Experimental results

## Zr (1273 K)
Measured results
thermal conductivity: 26 W/(m K)

## Gd3Sc2Al3O12 (120 K)
Measured results
thermal conductivity: 8.5 W/(m K)

## Re (polycrystal, hcp, 500 K)
Measured results
thermal conductivity: 46 W/(m K)

## Pb (engineering material, 293 K)
Measured results
thermal conductivity: 35 W/(m K)

## C (Fd-3m, film, diamond, polycrystalline, hot-filament CVD, 95 um thick)
Measured results
thermal conductivity: 710 W/(m K)

## Bi2Te2.7Se0.3 (polycrystal, n-type, as-drawn nanocrystalline fiber core, 298 K)
Measured results
thermal conductivity: 0.59 W/(m K)

## MgO (cubic, 311 K)
Measured results
thermal conductivity: 37.7 W/(m K)

## PuC (473 K)
Measured results
thermal conductivity: 9.71 W/(m K)

## AgSbTe2 (lattice part, 700 K)
Measured results
thermal conductivity: 0.6 W/(m K)

## Rh
Measured results
thermal conductivity: 150.6 W/(m K)

## Pr (α, 301 K)
Measured results
thermal conductivity: 11.7 W/(m K)

## La2Zr2O7 (pyrochlore, 1373 K)
Measured results
thermal conductivity: 1.3 W/(m K)

## ZrO2 (273 to 1473 K)
Measured results
thermal conductivity: 2 W/(m K)

## Mn (nominally 99% pure, 300 K)
Measured results
thermal conductivity: 7.82 W/(m K)

## ZrSiO4 (zircon, average of literature measurements, mostly 20-35 C, 298 K)
Measured results
thermal conductivity: 4.7 W/(m K)

## Zn (at 0 or 20 C, 293 K)
Measured results
thermal conductivity: 113 W/(m K)

## Cu0.9933Sn0.0067 (polycrystal, 1.25 wt% Sn)
Measured results
thermal conductivity: 206 W/(m K)

## PbTe (p-type, 0.1 at.% Na, 373 K)
Measured results
thermal conductivity: 1.75 W/(m K)

## Pt0.44Rh0.56 (300 K)
Measured results
thermal conductivity: 47.1 W/(m K)

## Cu2ZnGeSe4 (300 K)
Measured results
thermal conductivity: 3.21 W/(m K)

## Al2O3 (R-3c, ceramic, α (corundum), 99.9% alumina, grain size 15-45 um, 293 K)
Measured results
thermal conductivity: 39.7 W/(m K)

## Co0.88Ir0.12Sb3 (skutterudite, approximate, total, nearly temperature independent, 500 K)
Measured results
thermal conductivity: 3 W/(m K)

## MgAl2O4 (spinel, 1273 K)
Measured results
thermal conductivity: 5.8 W/(m K)

## Al (473 K)
Measured results
thermal conductivity: 215 W/(m K)